Values from experiment

According to lab measurements, KCl (extrapolated to 0 K, 0 K) has an elastic constant C44 of 6.6 GPa.
According to lab measurements, YLiF4 (tetragonal, 298 K) has an elastic constant C44 of 41 GPa.